formula	band gap (lab-measured) [eV]
ZnO (direct, approximate)	3.37
Si (0 K)	1.17
GaN (film, cubic, on MgO (001), modulated photoreflectance and photoluminescence, 10 K)	3.3
Fe2O3 (R-3c, hematite, d-d transition)	2.2
AlN (P63mc, wurtzite, direct, approximate, optical absorption, 298 K)	6.0
Fe0.5Ni0.5Sb3 (skutterudite, approximate)	0.16
CdSe (hexagonal (C6v), direct)	1.84
GaP (cubic, 0 K)	2.34
InAs0.35Sb0.65 (direct, 10 K)	0.14
CdS (film, electrodeposited, as deposited)	2.59
Bi2Te3	0.16
CuGaSe2	1.68